Experimental results

As measured, Cu2Cl(OH)3 (at 589 nm, paratacamite, mean refractive index) is found to have a refractive index of 1.85.
As measured, LuAlO3 (at 365 nm, Ce-doped) is found to have a refractive index of 1.94.
As measured, Ca3Si6O15(H2O)6 (at 589 nm, okenite, least principal value) is found to have a refractive index of 1.53.
Li(N2H5)BeF4 (at 468 nm, along a, 298 K) was studied experimentally, and its refractive index equals 1.4061.
CaAl2Si4O12(H2O)3.5 (at 589 nm, leonhardite, partially dehydrated natural laumontite, least principal value) was studied experimentally, and its refractive index equals 1.505.
Ba2CaMgAl2F14 (at 589 nm, usovite, greatest principal value) was studied experimentally, and its refractive index equals 1.444.
TlCr(SO4)2(H2O)12 (at 656 nm, alum, 282 to 298 K) was studied experimentally, and its refractive index equals 1.5192.
LiNbO3 (at 633 nm, in the basal plane) was studied experimentally, and its refractive index equals 2.29.
As measured, Al(UO2)3(PO4)2(OH)3 (at 589 nm, upalite, least principal value) is found to have a refractive index of 1.649.
BeAl2O4 (at 589 nm, chrysoberyl, middle principal value) was studied experimentally, and its refractive index equals 1.748.
As measured, Ca2Mg5Si8O22(OH)2 (at 589 nm, tremolite, natural mineral, greatest principal value) is found to have a refractive index of 1.6266.
As measured, SiO2 (at 589.3 nm, in the basal plane, 300 K) is found to have a refractive index of 1.544.
As measured, ZnS (F-43m, at 633 nm, sphalerite) is found to have a refractive index of 2.35.
As measured, Sr(AlO2)2 (at 589 nm, least principal value) is found to have a refractive index of 1.649.
NaF (at 589 nm, villiaumite) was studied experimentally, and its refractive index equals 1.3.
NaAlSi3O8 (at 589 nm, high-temperature albite, synthetic, least principal value) was studied experimentally, and its refractive index equals 1.527.
Mg6Fe2(OH)16CO3(H2O)4 (at 589 nm, sjogrenite, single listed index) was studied experimentally, and its refractive index equals 1.573.
Na2S2O3(H2O)5 (at 535 nm, middle principal value) was studied experimentally, and its refractive index equals 1.5117.
As measured, GaN (film, at 480 nm) is found to have a refractive index of 2.41.
As measured, NaFe(SO4)2(H2O)6 (C2/c, at 589 nm, amarillite, least principal value) is found to have a refractive index of 1.532.
As measured, Ta2O5 (amorphous, film, at 500 nm, ion-beam sputtered, annealed at 400 C) is found to have a refractive index of 2.119.
Ca5Si2O7(CO3)2 (P21/c, at 589 nm, tilleyite, least principal value) was studied experimentally, and its refractive index equals 1.612.
As measured, Cu3AsS4 (enargite, middle principal value) is found to have a refractive index of 2.93.
As measured, YVO4 (at 488 nm, along c) is found to have a refractive index of 2.2773.